Laboratory data

compound & method & Néel temperature [K] \\
\hline
MnF2 (P42/mnm, rutile) & experiment & 67.34 \\
Mn0.84Cu0.16 (approximate) & experiment & 340 \\
MnAl2O4 (spinel) & experiment & 40 \\
Ba0.5Sr1.5Zn2Fe12O22 (R-3m, Y-type hexaferrite, non-collinear helical spin order) & experiment & 326 \\
Dy (extrapolated to 1 bar from high-pressure data) & experiment & 182 \\
DyAlO3 (perovskite type) & experiment & 3.5 \\
MnCO3 (R-3c, trigonal) & experiment & 32.5 \\
CeAl2 (Fd-3m, MgCu2 type) & experiment & 3.8 \\
Ca2Mn3O8 (C2/m, powder, approximate) & experiment & 60 \\
Ho (helical order) & experiment & 131 \\
LaCrO3 (G-type) & experiment & 290 \\
PrBa2Cu3O7 (Pr ordering) & experiment & 17 \\
TbSb (powder, cubic) & experiment & 16.5 \\
Ho (antiferromagnetic to paramagnetic transition) & experiment & 131 \\
FeGe & experiment & 412 \\
Th0.6U0.4Co2Ge2 (I4/mmm, polycrystal, ThCr2Si2 type, U moments order; Co moments order ferromagnetically at lower temperature) & experiment & 165 \\